Measured properties

## InP (at the band gap energy)
Measured results
refractive index: 3.41

## Pt (at 488 nm)
Measured results
refractive index: 1.94

## Fe3(OH)2(PO4)2(H2O)4 (at 589 nm, whitmoreite, middle principal value)
Measured results
refractive index: 1.725

## KAl2(AlSi3O10)(OH)2 (at 589 nm, muscovite, single value listed for anisotropic crystal)
Measured results
refractive index: 1.6

## Mg (at 633 nm)
Measured results
refractive index: 0.38

## CaMgSi2O6 (C2/c, at 589 nm, diopside, synthetic end-member, greatest principal value)
Measured results
refractive index: 1.694

## S (at 589 nm, greatest principal value, 298 K)
Measured results
refractive index: 2.241

## KH2AsO4 (at 546.1 nm, approximate, in the basal plane, 298 K)
Measured results
refractive index: 1.57

## Si (film, at 1550 nm, polycrystalline)
Measured results
refractive index: 3.5

## Ca1.78Na0.32K0.13Al3.61Si8.29O24(H2O)12.49 (at 589 nm, chabazite, natural mineral, biaxial, greatest principal value)
Measured results
refractive index: 1.4858

## PbSe (rock salt)
Measured results
refractive index: 4.6

## Ca4Si3O10(H2O)2 (at 589 nm, trabzonite, greatest principal value)
Measured results
refractive index: 1.64

## ZrF4 (at 589 nm, middle principal value)
Measured results
refractive index: 1.59

## Ca4(PO4)2O (P21, at 589 nm, monoclinic (hilgenstockite), least principal value)
Measured results
refractive index: 1.643

## LiNbO3 (at 435.84 nm, congruently melting composition, in the basal plane, 293 K)
Measured results
refractive index: 2.3928

## Ba(ClO4)2(H2O)3 (P63/m, at 589 nm, along c)
Measured results
refractive index: 1.5323